SrFe2As2 (film, undoped epitaxial film, before air exposure) | measured | unit cell c = 12.33 Å
Ta0.8Co2.2 (P63/mmc, C36) | measured | unit cell a = 4.72 Å, c = 15.39 Å
Mg (P63/mmc, hcp) | measured | unit cell a = 3.208 Å, c = 5.209 Å
Tl2SnS3 (monoclinic, alternative cell setting, a and c interchanged) | measured | unit cell a = 23.03 Å, b = 3.834 Å, c = 7.379 Å
CaMnFe(PO4)2(OH)(H2O)4 (wilhelmvierlingite) | measured | unit cell a = 14.8 Å, b = 18.7 Å, c = 7.31 Å
NaCaNb2O6F (Fd-3m, pyrochlore) | measured | unit cell a = 10.397 Å
Co3W10C4 (hexagonal) | measured | unit cell a = 7.85 Å, c = 7.85 Å
Ce1.8Co3Pu5.2 (P63mc, Th7Fe3 type, approximate composition, Ce-poor limit) | measured | unit cell a = 9.298 Å, c = 5.887 Å
ScC0.3O0.7 (Fm-3m, NaCl type) | measured | unit cell a = 4.536 Å
Mg0.25Mn0.75Fe2O4 (Fd-3m, spinel, quenched from 1673 K) | measured | unit cell a = 8.485 Å
Cs2AgBi(NO2)6 (cubic) | measured | unit cell a = 11.19 Å
Ag2S (acanthite) | measured | unit cell a = 4.23 Å, b = 6.93 Å, c = 7.86 Å
Mg2P2O7 (monoclinic) | measured | unit cell a = 13.28 Å, b = 8.36 Å, c = 9.06 Å
Cd(NO3)2(H2O)4 | measured | unit cell a = 5.828 Å, b = 25.86 Å, c = 11 Å
Al6Si2O13 (mullite) | measured | unit cell b = 7.693 Å
Si | measured | unit cell a = 5.428 Å
CaS (Fm-3m, NaCl type) | measured | unit cell a = 5.667 Å
Cs3UO2(NCS)5 | measured | unit cell a = 13.629 Å, b = 13.249 Å, c = 11.556 Å
Ba3P(BO3) (hexagonal) | measured | unit cell a = 5.502 Å, c = 13.506 Å
NdBi (Fm-3m, NaCl type) | measured | unit cell a = 6.424 Å
Na2O (fcc, 298 K) | measured | unit cell a = 5.56 Å
PbO2 (P42/mnm, β, rutile type) | measured | unit cell a = 4.945 Å
Na5Fe3F14 (β, monoclinic, 298 K) | measured | unit cell a = 7.48 Å, b = 7.45 Å, c = 10.47 Å
FeO(OH) (lepidocrocite (γ-FeOOH), 298 K) | measured | unit cell a = 3.87 Å, b = 12.51 Å, c = 3.06 Å